Experimental results

Researchers measured MnSb and found that its Curie temperature is 300 °C.